Values from experiment

formula, source, unit cell
Bi2S3 (bismuthinite), measured, "a = 11.12 Å, b = 11.25 Å, c = 3.97 Å"
YbCo2Ga8 (CeFe2Al8 type), measured, "a = 12.4 Å, b = 14.42 Å, c = 3.98 Å"
Na7BaNbTi2(Si2O7)2(PO4)O4F (bornemanite), measured, c = 48.2 Å
"Sr2FeReO6 (I4/mmm, double perovskite, tetragonal)", measured, c = 7.89 Å
"NiFe2O4 (Fd-3m, H1_1 (spinel type))", measured, a = 8.37 Å
"Al65Cu20Fe10Mn5 (one-dimensional quasicrystal, third of three variants)", measured, "a = 29.9 Å, c = 12 Å"
AuSn2 (oP24), measured, a = 6.86 Å
"RhTe (P63/mmc, NiAs type)", measured, "a = 3.99 Å, c = 5.66 Å"
"NiAs (P63/mmc, niccolite)", measured, "a = 3.61 Å, c = 5.02 Å"
CaCu3Ti4O12 (perovskite), measured, a = 7.38 Å
"RuSb2 (loellingite, 298 K)", measured, b = 6.64 Å
KUF6 (orthorhombic), measured, "a = 5.61 Å, b = 11.46 Å, c = 7.96 Å"
"Eu2RuH6 (powder, Sr2RuH6 type)", measured, a = 7.57 Å
"LaCo12B6 (R-3m, SrNi12B6 type, 300 K)", measured, "a = 9.53 Å, c = 7.5 Å"
LiSrH3 (perovskite), measured, a = 3.83 Å
"DyOOH (P-421m, tetragonal)", measured, "a = 5.57 Å, c = 5.45 Å"